Researchers measured Ru (293 K) and found that its heat capacity is 26.3 J/(mol K).

When TiO2 (I41/amd, anatase, 298 K) is measured, the heat capacity is 55.31 J/(mol K).

When Ba (298 K) is measured, the heat capacity is 26.3 J/(mol K).

Researchers measured TiH2 (298 K) and found that its heat capacity is 30.1 J/(mol K).

Researchers measured Ti (300 K) and found that its heat capacity is 25.28 J/(mol K).

Researchers measured Li2O (298 K) and found that its heat capacity is 53.7 J/(mol K).

When C (graphite, 293 K) is measured, the heat capacity is 8.232 J/(mol K).

Researchers measured Si3N4 (298 K) and found that its heat capacity is 93.8 J/(mol K).